Experiments find that Cd(H2O)4(NO3)2 (to water oxygen, 2 bonds, for Cd-O) has a bond length of 2.26 Å. Experiment gives BaCl2(H2O)2 (for O-H) a bond length of 0.96 Å. Experiments find that KCl (Fm-3m, sylvite, six equal cation-anion distances, for K-Cl) has a bond length of 3.145 Å. Experiment gives SrBe3O4 (Be(2)-O(2) bond, three-coordinate Be, for Be-O) a bond length of 1.53 Å. Experiments find that Mn7(SiO4)3(OH)2 (P21/c, leucophoenicite, shortest at fully occupied Si(2) site, for Si-O) has a bond length of 1.612 Å. Experiment gives MgS (Fm-3m, NaCl type, mean M-X distance, for Mg-S) a bond length of 2.601 Å. Experiments find that PbVO3 (P4mm, powder, tetragonal perovskite, shortest Pb-O distance, to O2, for Pb-O) has a bond length of 2.395 Å. Experiment gives MgZn2 (P63/mmc, MgZn2 type (C14), for Mg-Mg) a bond length of 3.202 Å.